Measured properties

compound & method & work function [eV] \\
\hline
Tl (polycrystal) & experiment & 3.7 \\
Pb (average over several experimental determinations) & experiment & 4 \\